Al2O3 (ceramic, α, 99.5% pure, 98% dense, 100 K) by measurement -> thermal conductivity 1.33 W/(cm K)